## VO2 (powder, from heat capacity at 150 K, insulating phase, calorimetric, 150 K)
Experimental results
Debye temperature: 700 K

## InSb (F-43m, zincblende, low-temperature limit, calorimetric)
Experimental results
Debye temperature: 206 K

## Sn (Fd-3m, α, 100 K)
Experimental results
Debye temperature: 220 K

## Pd2Si (from fit to resistivity curve, along a, resistivity)
Experimental results
Debye temperature: 168 K

## Se (from heat capacity at T near half the Debye temperature, calorimetric)
Experimental results
Debye temperature: 150 K

## Zn (P63/mmc, hcp, calorimetric, 0 K)
Experimental results
Debye temperature: 316 K

## Al2O3 (α (sapphire), effective value for Al sublattice, from room-temperature B-value, for Al, diffraction, 298 K)
Experimental results
Debye temperature: 890 K

## Co (0 K)
Experimental results
Debye temperature: 452 K

## Pb (calorimetric)
Experimental results
Debye temperature: 88 K

## Al70.5Pd21Re8.5 (icosahedral quasicrystal, Mackay-type, calorimetric)
Experimental results
Debye temperature: 425 K

## Sb (calorimetric)
Experimental results
Debye temperature: 207 K

## Au (low-temperature limit, calorimetric, 1 to 5 K)
Experimental results
Debye temperature: 165 K